Experiments find that Ta (1000 K) has a thermal conductivity of 0.614 W/(cm K).
Experiments find that TiO2 (P42/mnm, rutile, recommended value, 99.997% pure, in the basal plane, 70 K) has a thermal conductivity of 0.252 W/(cm K).